composition, source, elastic constant C11 [GPa]
"Li (Im-3m, bcc, 298 K)", experimental, 13.5
Ir, experimental, 609
Al (500 K), experimental, 98.8
"CsCl (Pm-3m, CsCl type, adiabatic, 286 K)", experimental, 36.83
CsI (298 K), experimental, 24.34
"GaSb (F-43m, ZnS type, adiabatic)", experimental, 88.5
"CsBr (Pm-3m, CsCl type, 286 K)", experimental, 30.77
"Hg (trigonal, 83 K)", experimental, 36
LiNbO3 (293 K), experimental, 201.6
MgO, experimental, 291
"NH4H2AsO4 (I-42d, 293 K)", experimental, 62.2
MgO, experimental, 297
W (298 K), experimental, 517
HgSe, experimental, 69
"NaCl (halite, 500 K)", experimental, 41.16
Ni (cubic), experimental, 252.8
"CaWO4 (tetragonal, 293 K)", experimental, 143
Ag (300 K), experimental, 124
HgS (cubic), experimental, 81.3
Pb (298 K), experimental, 48
Pb0.9765Tl0.0235 (77 K), experimental, 53.95
Gd (300 K), experimental, 67.83
LiTaO3 (298 K), experimental, 233
Gd3Sc2Ga3O12, experimental, 277.4
SiO2 (α-quartz), experimental, 86.74
Pb(Mg0.2333Nb0.4667Ti0.3)O3, experimental, 160.4
"Mg (P63/mmc, hcp)", experimental, 60
"(ZrO2)0.8891(Y2O3)0.1109 (cubic, 673 K)", experimental, 382
KBr, experimental, 35.1
"ZrC0.94 (given for compositions ZrC0.94 to ZrC0.89, 298 K)", experimental, 472
"NaCl (Fm-3m, rocksalt)", experimental, 48.5
MgAg, experimental, 85